## Er (P63/mmc, hcp, 298 K)
Measured results
heat capacity: 6.7 cal/(mol K)

## CeO2 (298 K)
Measured results
heat capacity: 15 cal/(mol K)

## FeAl2O4 (298 K)
Measured results
heat capacity: 30 cal/(mol K)

## HgCl2 (298 K)
Measured results
heat capacity: 18 cal/(mol K)

## B2O3
Measured results
heat capacity: 17 cal/(mol K)

## BeAl2O4 (mean over range, 273 to 373 K)
Measured results
heat capacity: 25 cal/(mol K)

## Pb3(AsO4)2 (constant value given for the temperature range, 286 to 370 K)
Measured results
heat capacity: 66 cal/(mol K)

## MnS2O6(H2O)2 (298 K)
Measured results
heat capacity: 58 cal/(mol K)

## VN0.465 (298 K)
Measured results
heat capacity: 6.9 cal/(mol K)

## HgI2 (α, constant value given for 298-403 K, 298 K)
Measured results
heat capacity: 18 cal/(mol K)

## LaCl3 (298 K)
Measured results
heat capacity: 25 cal/(mol K)

## Li2O (298 K)
Measured results
heat capacity: 13 cal/(mol K)

## AgCl
Measured results
heat capacity: 12 cal/(mol K)

## BeF2 (α, quartz, 298 K)
Measured results
heat capacity: 12 cal/(mol K)

## Sb2Se3 (298 K)
Measured results
heat capacity: 30 cal/(mol K)

## Yb (Fm-3m, β, fcc)
Measured results
heat capacity: 6.2 cal/(mol K)